Measurements on ZnSe (heavy holes) yield a hole mass of 0.57 m_e.
By experiment, one obtains for InSb (heavy holes) a hole mass of 0.45 m_e.
By experiment, one obtains for InP (light holes, 300 K) a hole mass of 0.12 m_e.
By experiment, one obtains for InAs (conductivity (motion) effective mass) a hole mass of 0.3 m_e.
Measurements on ZnSnSb2 (second valence band) yield a hole mass of 0.031 m_e.
Measurements on GaN (P63mc, wurtzite, density-of-states, 300 K) yield a hole mass of 0.8 m_e.
Measurements on InSb (F-43m, zincblende, heavy holes) yield a hole mass of 0.45 m_e.
Measurements on GaN (wurtzite) yield a hole mass of 0.96 m_e.
Measurements on PbSe (300 K) yield a hole mass of 0.06 m_e.
Measurements on PbS yield a hole mass of 0.1 m_e.
By experiment, one obtains for Si (density-of-states, heavy and light bands, split-off band excluded) a hole mass of 0.52 m_e.
Measurements on InSb (band edge, heavy holes) yield a hole mass of 0.32 m_e.